Laboratory data

Measurements on In2Se3 (α, hexagonal, defect wurtzite) yield a unit cell of c = 19.24 Å.
By experiment, one obtains for Mg2Dy (P63/mmc, MgZn2 type) a unit cell of a = 6.033 Å, c = 9.779 Å.
By experiment, one obtains for NiSn (P63/mmc, NiAs type) a unit cell of a = 4.09 Å, c = 5.19 Å.
By experiment, one obtains for Mg2Sn (CaF2 type) a unit cell of a = 6.784 Å.
By experiment, one obtains for Na2Sn(OH)6 (R-3) a unit cell of a = 5.963 Å, c = 14.188 Å.
Measurements on LaP (Fm-3m, NaCl type) yield a unit cell of a = 6.025 Å.
Measurements on BaB2O4 (R3, β, hexagonal axes) yield a unit cell of a = 12.532 Å, c = 12.717 Å.
Measurements on Ho2O3 (B-type) yield a unit cell of a = 13.9 Å, b = 3.492 Å, c = 8.592 Å.
Measurements on (NH4)3Ga2(PO4)3 (monoclinic) yield a unit cell of c = 9.036 Å.
By experiment, one obtains for NaCaBa3Y(CO3)6(H2O)3 (mckelveyite-(Y), triclinic) a unit cell of a = 9.17 Å, b = 9.169 Å, c = 7.075 Å.
Measurements on Pd3As (I-4, powder, Fe3P type) yield a unit cell of a = 9.974 Å, c = 4.822 Å.
Measurements on Ni49.2Mn29.6Ga21.9 (NM martensite, tetragonal, cubic-derived axes) yield a unit cell of a = 5.55 Å, c = 6.61 Å.
Measurements on UO2Cl2 (orthorhombic) yield a unit cell of a = 5.724 Å, b = 8.408 Å, c = 8.719 Å.
By experiment, one obtains for NiSO4(H2O)7 (orthorhombic) a unit cell of a = 11.88 Å, b = 12.1 Å, c = 6.82 Å.
By experiment, one obtains for LiFePO4 (olivine) a unit cell of a = 10.329 Å, b = 6.007 Å, c = 4.691 Å.
Measurements on CuAs2O4 (trippkeite) yield a unit cell of a = 8.59 Å, c = 5.57 Å.
Measurements on CaWO4 (I41/a, scheelite) yield a unit cell of a = 5.239 Å, c = 11.378 Å.
By experiment, one obtains for FeSi2 (tetragonal) a unit cell of a = 2.68 Å, c = 5.18 Å.
By experiment, one obtains for ZnSe (zincblende, 298 K) a unit cell of a = 5.653 Å.
By experiment, one obtains for LiFe6Ge4 (rhombohedral, hexagonal axes) a unit cell of a = 5.045 Å, c = 19.66 Å.
By experiment, one obtains for U (P42/mnm, β) a unit cell of a = 10.759 Å, c = 5.656 Å.
By experiment, one obtains for C (Fd-3m, diamond, natural diamond) a unit cell of a = 3.567 Å.
Measurements on Cu5Ge (P63/mmc, A3) yield a unit cell of a = 2.612 Å, c = 4.231 Å.
By experiment, one obtains for NiCl2(H2O)6 (CoCl2·6H2O type, 298 K) a unit cell of a = 10.23 Å, b = 7.05 Å, c = 6.57 Å.
By experiment, one obtains for BaFeO2.25F0.5 (R-3m, 15R) a unit cell of a = 5.749 Å, c = 35.894 Å.
Measurements on NaMnMgSnBe2(OH)(SiO4)3 (sverigeite) yield a unit cell of a = 10.815 Å, b = 13.273 Å, c = 6.818 Å.
By experiment, one obtains for Mn9(SiO4)4(OH)2 (jerrygibbsite) a unit cell of a = 4.86 Å, b = 10.79 Å, c = 28.3 Å.
By experiment, one obtains for U4Mn5Si3 (P63/mmc, MgZn2 type) a unit cell of a = 5.168 Å, c = 7.908 Å.
Measurements on Cu7SiS5I (F-43m) yield a unit cell of a = 9.952 Å.
By experiment, one obtains for Sr2GaSbO6 (I4/m, double perovskite) a unit cell of a = 5.546 Å, c = 7.908 Å.
By experiment, one obtains for AuGa (B31) a unit cell of a = 6.38 Å, b = 6.25 Å, c = 3.41 Å.
By experiment, one obtains for Cu2ZnSnS4 (powder, kesterite) a unit cell of a = 5.412 Å, c = 10.848 Å.